Values from experiment

HKMg2B12O21(H2O)9 (C2/c, at 589 nm, kaliborite, middle principal value) | measured | refractive index 1.5
MgAl2O4 (Fd-3m, at 589 nm, spinel) | measured | refractive index 1.7